Values from experiment

Q: What resistivity has been measured for ZrB2 (ceramic, 298 K)?
A: 8.062 μΩ cm.

Q: What resistivity has been measured for Au (1123 K)?
A: 10.5 μΩ cm.

Task: give the experimental result for Mo (A2, 300 K).
Answer: resistivity 5.78 μΩ cm

Task: give the experimental result for CuCo2S4 (Fd-3m, spinel, 298 K).
Answer: resistivity 400 μΩ cm

Q: What resistivity has been measured for Ag (295 K)?
A: 1.618 μΩ cm.

Task: give the experimental result for Sc (zone-refined bar, 295.15 K).
Answer: resistivity 61 μΩ cm

Q: What resistivity has been measured for Cu0.2836Ni0.7164 (350 K)?
A: 44.51 μΩ cm.

Q: What resistivity has been measured for Hf (P63/mmc, hcp, 523 K)?
A: 66.6 μΩ cm.